Laboratory data

Al2O3 (α) | measured | linear thermal expansion coefficient 7.47 10⁻⁶/K